Table 4. Band gap of some solids
Material	$E_g$ (eV)
bismuth telluride iodide (BiTeI)	0.38
Rh₃Te₄	0